Reported measurements

Q: What Debye temperature has been measured for Fe40Ni40B20 (amorphous)?
A: 350 K.